Measured properties

In the laboratory, TiO shows a melting point of 1760 °C.

According to lab measurements, TlAl2Cl7 (incongruent) has a melting point of 163 °C.

According to lab measurements, ZnAs2 has a melting point of 768 °C.

According to lab measurements, HgBr2 (orthorhombic) has a melting point of 237 °C.

In the laboratory, Cr7C3 (incongruent) shows a melting point of 1782 °C.

In the laboratory, AgAsS2 (high smithite) shows a melting point of 421 °C.

According to lab measurements, CrO3 (orthorhombic) has a melting point of 198 °C.

In the laboratory, Bi12GeO20 (I23) shows a melting point of 930 °C.

According to lab measurements, Cu (air excluded) has a melting point of 1084 °C.

In the laboratory, GeH3F shows a melting point of -22 °C.

In the laboratory, K2SnF4 shows a melting point of 323 °C.

In the laboratory, CdSO4 (dissociates above 700 C) shows a melting point of 1053 °C.

In the laboratory, La2O2S (hexagonal) shows a melting point of 1940 °C.

According to lab measurements, SiO2 (α-tridymite (high-temperature form), metastable melting of tridymite) has a melting point of 1670 °C.

In the laboratory, AlI3 shows a melting point of 189 °C.

In the laboratory, NaAlSi3O8 (feldspar) shows a melting point of 1118 °C.

In the laboratory, Pu3Si2 (incongruent) shows a melting point of 1441 °C.

According to lab measurements, Sn7S3I8 (incongruent) has a melting point of 410 °C.

According to lab measurements, CuSbS2 (chalcostibite, approximate) has a melting point of 540 °C.

In the laboratory, La3Ga5.5Nb0.5O14 shows a melting point of 1510 °C.

In the laboratory, LiYF4 (I41/a, scheelite, incongruent) shows a melting point of 830 °C.

According to lab measurements, FeO (Fm-3m, NaCl type) has a melting point of 1424 °C.

According to lab measurements, NH4Al(SO4)2(H2O)12 has a melting point of 93.86 °C.

According to lab measurements, W2C (approximate) has a melting point of 2700 °C.